It takes approximately 3.93 eV to lift an electron across the band gap of Na₂Ga₂SiS₆.

Eg(CdGa₂S₂Se₂) = 2.67 eV.